As measured, Pd (Fm-3m, fcc, annealed) is found to have a Vickers hardness of 41 kgf/mm².
NaF (Fm-3m, NaCl structure, 293 K) was studied experimentally, and its Vickers hardness equals 67 kgf/mm².
As measured, Cu9Al4 (γ) is found to have a Vickers hardness of 549 kgf/mm².
As measured, KB5O8(H2O)4 (5 g load, along c) is found to have a Vickers hardness of 78.7 kgf/mm².
As measured, Th (high-purity iodide thorium, worked then annealed at 923 K) is found to have a Vickers hardness of 45 kgf/mm².
As measured, V4C3 (298 K) is found to have a Vickers hardness of 2500 kgf/mm².
Pt (Fm-3m, fcc, annealed) was studied experimentally, and its Vickers hardness equals 41 kgf/mm².
As measured, Ir3Fe (Pm-3m, chengdeite, 50 g load) is found to have a Vickers hardness of 452 kgf/mm².
Mo2C (298 K) was studied experimentally, and its Vickers hardness equals 1800 kgf/mm².
Ti0.7Nb0.3 (annealed and quenched, read from smoothed curve) was studied experimentally, and its Vickers hardness equals 155 kgf/mm².
As measured, Co2B is found to have a Vickers hardness of 1150 kgf/mm².
As measured, Zr0.92Dy0.08O1.96 (polycrystal, tetragonal, arc-melted, 50 g load, nominal composition) is found to have a Vickers hardness of 1650 kgf/mm².
As measured, Pt0.95Mo0.05 (annealed at 1100 C) is found to have a Vickers hardness of 117 kgf/mm².
Ag (polycrystal, annealed, 99.95% pure, 298 K) was studied experimentally, and its Vickers hardness equals 25 kgf/mm².
HfN was studied experimentally, and its Vickers hardness equals 2000 kgf/mm².
As measured, W (polycrystal, HV0.2, sintered, 95.44% dense, grain size 2.16 um) is found to have a Vickers hardness of 469 kgf/mm².
As measured, TiSi2 (HV 0.10 (100 gf load)) is found to have a Vickers hardness of 950 kgf/mm².
Pt (annealed, approximate guide value) was studied experimentally, and its Vickers hardness equals 40 kgf/mm².
ZrC (50 g load) was studied experimentally, and its Vickers hardness equals 2600 kgf/mm².
As measured, Al0.25CoCrFeNi (polycrystal, fcc, annealed, before nitriding) is found to have a Vickers hardness of 260 kgf/mm².
As measured, Pd0.9421Ir0.0579 is found to have a Vickers hardness of 105 kgf/mm².
TiC was studied experimentally, and its Vickers hardness equals 2850 kgf/mm².
As measured, SiC (ceramic, commercial sintered ceramic, density 3.1 g/cm3) is found to have a Vickers hardness of 2600 kgf/mm².
Pt0.879Ga0.104Pd0.017 (polycrystal, solution treated 1000 C 0.5 h, single phase, 298 K) was studied experimentally, and its Vickers hardness equals 190 kgf/mm².